Experimental results

CaCO3 (experimental) by measurement -> surface energy 0.23 J/m²
KCl (Fm-3m, (100) face, NaCl structure) by measurement -> surface energy 0.318 J/m²
CaSO4(H2O)2 (selenite, in air, lamellar cleavage plane) by measurement -> surface energy 0.358 J/m²
NaCl ((100) face, in liquid nitrogen, 77 K) by measurement -> surface energy 0.32 J/m²
CaCO3 (fracture surface energy of cleavage plane, in liquid nitrogen, 77 K) by measurement -> surface energy 0.35 J/m²
LiF ((100) face, 298 K) by measurement -> surface energy 0.34 J/m²
Ni ((100) face, 1490 K) by measurement -> surface energy 1.821 J/m²
Si ((111) face, effective fracture surface energy, in liquid N2, 77 K) by measurement -> surface energy 1.24 J/m²